Reported measurements

| composition | magnetic order, measured |
|---|---|
| GdB6 (Pm-3m, CaB6 type) | antiferromagnetic |
| Yb0.89Fe4Sb12 (filled skutterudite) | ferromagnetic |
| Gd (0 K) | ferromagnetic |
| BaFe2As2 (spin-density wave of Fe moments) | antiferromagnetic |